Experiments find that GdB6 (fit 80-300 K) has a Curie-Weiss temperature of -55 K. Experiments find that MnRh (approximate, 170 to 700 K) has a Curie-Weiss temperature of -260 K.